Experimental results

Co2Al5 (D8_11 type) | experimental | unit cell a = 7.656 Å
Co (ε, hcp) | experimental | unit cell a = 2.507 Å, c = 4.069 Å
InGaCoO4 (R-3m, (1,1)-type) | experimental | unit cell c = 25.83 Å
GeO2 (α-quartz type, hexagonal) | experimental | unit cell a = 4.987 Å, c = 5.652 Å
Pb (fcc) | experimental | unit cell a = 4.949 Å
SrNi(CN)4(H2O)5 | experimental | unit cell a = 10.33 Å, b = 15.18 Å, c = 7.28 Å
Ca8Y2P6O26 (apatite) | experimental | unit cell a = 9.37 Å, c = 6.84 Å
Ni10P3Sn5 (Ni10P3Sn5 type, triclinic) | experimental | unit cell a = 6.458 Å
Pr2Ni3Ge5 (U2Co3Si5 type) | experimental | unit cell a = 9.812 Å, b = 11.832 Å, c = 5.912 Å
TiO (α (monoclinic), B-centred cell setting, 298 K) | experimental | unit cell a = 9.355 Å, b = 5.868 Å, c = 4.135 Å
OsP2 (powder, C18) | experimental | unit cell a = 5.098 Å, b = 5.898 Å, c = 2.918 Å
TiTe2 (P-3m1, CdI2 type) | experimental | unit cell a = 3.764 Å
Ni2Si (PbCl2-like, Pbnm axis setting) | experimental | unit cell a = 7.03 Å, b = 4.99 Å, c = 3.72 Å
Mo3P (I-42m, α-V3S type) | experimental | unit cell a = 9.794 Å, c = 4.827 Å
BiTaW2O10 (P-62m) | experimental | unit cell a = 7.42 Å, c = 3.881 Å
PrBi3Ti3O12 | experimental | unit cell a = 5.365 Å, b = 5.365 Å, c = 32.84 Å
Nb3Ge (Pm-3n, film, A15, about 26 at% Ge) | experimental | unit cell a = 5.142 Å
K2PtCl6 (cubic) | experimental | unit cell a = 9.75 Å
HgBa2Ca5Cu6O14 (P4/mmm, Hg-1256, tetragonal) | experimental | unit cell a = 3.852 Å, c = 25.26 Å
Fe2TiO4 (Fd-3m, ulvöspinel, inverse spinel, 298 K) | experimental | unit cell a = 8.536 Å
CaZrO3 (orthorhombic perovskite, monoclinic pseudocell) | experimental | unit cell a = 4.011 Å, b = 4.005 Å, c = 4.011 Å
Na2CeO3 (β, hexagonal cell) | experimental | unit cell a = 3.448 Å, c = 16.49 Å
TaSb2 (NbAs2 type) | experimental | unit cell a = 10.222 Å, b = 3.645 Å, c = 8.291 Å
DyNi0.8Ga1.2 (KHg2 type) | experimental | unit cell a = 6.901 Å, b = 4.291 Å, c = 7.381 Å
TlBa2Ca2Cu3O9 (ceramic, Tl-1223) | experimental | unit cell a = 3.824 Å
V3B4 | experimental | unit cell a = 3.03 Å, b = 13.18 Å, c = 2.97 Å
Fe4Al2(CO3)(OH)12(H2O)3 (caresite) | experimental | unit cell a = 10.805 Å, c = 22.48 Å
CsEu(SO4)2(H2O)4 | experimental | unit cell a = 6.554 Å, b = 19.064 Å, c = 8.827 Å
Ho3CrB7 (298 K) | experimental | unit cell a = 3.422 Å, b = 15.714 Å, c = 9.303 Å
K2CaNi(NO2)6 (J2_1 or related type, cubic) | experimental | unit cell a = 10.34 Å
Tl2LiBi(NO2)6 (J2_1 or related cubic structure) | experimental | unit cell a = 10.66 Å
ReF7 (cubic, 298 K) | experimental | unit cell a = 6.26 Å